Reported measurements

formula	density (experimental) [g/cm³]
ZrB2 (P6/mmm, AlB2 type)	6.17
Li2ZnGeS4 (α, orthorhombic)	2.922
NiP2 (synthesised at 65 kbar)	4.7
AlPO4(H2O)2 (Pbca, variscite, calculated from X-ray cell)	2.59
Mg (given as specific gravity, 293 K)	1.74
RbCl (300 K)	2.797
KAlSi3O8 (orthoclase)	2.5
Cu2BaSnS4 (trigonal, directly measured density)	4.532
SiO2 (amorphous, fused silica, fibre, 298 K)	2.2
PdTe2 (P-3m1, polycrystal, CdI2 type)	8.29
PbTe (377 K)	8.135
MgCl2 (given as specific gravity)	2.33
Tb2S3 (orthorhombic)	6.28
Hg3Te2I2 (monoclinic, calculated from X-ray cell)	7.508
N2 (solid, relative density of solid, 21 K)	1.026
YB(OH)4CO3 (Pbca, moydite-(Y), measured specific gravity)	3.13